Experimental results

- Mn (at 460 nm, vacuum-distilled Mn): refractive index (experimental) 1.94
- K3Li2Nb5O15 (film, at 632.8 nm, single-crystal sputtered film): refractive index (experimental) 2.277
- KCl (Fm-3m, at 400 nm, sylvite, relative to air, 293 K): refractive index (experimental) 1.5109
- CsV(SO4)2(H2O)12 (at 589 nm, cubic): refractive index (experimental) 1.478
- Na2B4O7(H2O)10 (at 589 nm, borax, least principal value): refractive index (experimental) 1.445
- Mg3Al2Si3O12 (at 589 nm, pyrope, natural mineral): refractive index (experimental) 1.714
- KIO3 (at 589 nm, middle principal value): refractive index (experimental) 1.8317
- BiVO4 (Pbcn, at 589 nm, pucherite, least principal value): refractive index (experimental) 2.41
- ZrSiO4 (I41/amd, at 590 nm, zircon, high zircon, along c): refractive index (experimental) 2.015
- Ba(UO2)2(PO4)2(H2O)10 (at 589 nm, uranocircite II, least principal value): refractive index (experimental) 1.574
- Al2(OH)3(PO4)(H2O) (Pna21, at 589 nm, senegalite, middle principal value): refractive index (experimental) 1.566
- NaCl (Fm-3m, at 831 nm, rock salt): refractive index (experimental) 1.535
- GaAs (below the gap): refractive index (experimental) 3.3
- Pb7Ca2Al12Si36O99(H2O)32 (Amm2, at 589 nm, maricopaite, middle principal value): refractive index (experimental) 1.58
- Ge (film, at 550 nm, indicative, varies with preparation): refractive index (experimental) 3.95
- Na2Si2O5 (at 589 nm, orthorhombic, greatest principal value): refractive index (experimental) 1.518